Researchers measured WC and found that its melting point is 2777 °C.
When In2ZnCl4 is measured, the melting point is 211 °C.
Researchers measured Al2O3 and found that its melting point is 2032 °C.
Researchers measured V2O5 (D8_7 orthorhombic) and found that its melting point is 690 °C.
Researchers measured B4C and found that its melting point is 2425 °C.
When LiNbO3 (R3c) is measured, the melting point is 1255 °C.
Researchers measured Ga3Ti5 (congruent, approximate) and found that its melting point is 1425 °C.
When MoAl12 (incongruent) is measured, the melting point is 706 °C.
When HgF2 (melts with decomposition) is measured, the melting point is 645 °C.
When Al2O3 (approximate) is measured, the melting point is 2020 °C.
Researchers measured PF3Cl2 (molecular) and found that its melting point is -124 °C.
Researchers measured TaB2 and found that its melting point is 3200 °C.